Researchers measured Cu (293 K) and found that its Poisson's ratio is 0.34.
Researchers measured Au (polycrystal, polycrystalline average) and found that its Poisson's ratio is 0.41.
When ZrO2 (P21/c, baddeleyite) is measured, the Poisson's ratio is 0.34.
Researchers measured Al2O3 (isotropic average from single-crystal constants, 1300 K) and found that its Poisson's ratio is 0.25.
Researchers measured LiNbO3 and found that its Poisson's ratio is 0.25.
When HfC is measured, the Poisson's ratio is 0.14.
When Al2O3 (density 3.7 g/cm3, not fully dense) is measured, the Poisson's ratio is 0.21.
Researchers measured Cu (polycrystal, 0.15% As, 0.03% Fe impurity) and found that its Poisson's ratio is 0.34.
When SiC (ceramic, armour-grade tile, density 3.155 g/cm3) is measured, the Poisson's ratio is 0.2.
When Mo (Im-3m, bcc, 298 K) is measured, the Poisson's ratio is 0.3.
Researchers measured YVO4 (Nd-doped) and found that its Poisson's ratio is 0.33.
Researchers measured SiC (ceramic, typical value) and found that its Poisson's ratio is 0.2.
When Fe40Ni40B20 (amorphous, 298 K) is measured, the Poisson's ratio is 0.34.
When LiF (Fm-3m, rock salt, adiabatic, Hill average from single-crystal constants, 297 K) is measured, the Poisson's ratio is 0.23.
Researchers measured Nb2AlC (211 MAX phase) and found that its Poisson's ratio is 0.21.
Researchers measured Ca5(PO4)3F (fluorapatite) and found that its Poisson's ratio is 0.27.
Researchers measured SiC (ceramic, sintered, 1273 K) and found that its Poisson's ratio is 0.17.
Researchers measured V and found that its Poisson's ratio is 0.36.
Researchers measured BeO (P63mc, bromellite, isotropic average) and found that its Poisson's ratio is 0.23.
Researchers measured Ca5(PO4)3Cl (chlorapatite, synthetic) and found that its Poisson's ratio is 0.27.
Researchers measured NaBr (polycrystal, cubic, polycrystalline average calculated from single-crystal elastic data, 293 K) and found that its Poisson's ratio is 0.26.
Researchers measured Ti3GeC2 and found that its Poisson's ratio is 0.19.
When TiB2 (ceramic, 6.0 um grain size, density 4.56 g/cm3, 0.16 wt% Ni) is measured, the Poisson's ratio is 0.11.
When Sn (bc tetragonal) is measured, the Poisson's ratio is 0.33.